UB2C is a metal (E_g = 0 eV). Disilver carbonate is a semiconductor with a forbidden gap of 2.5 eV.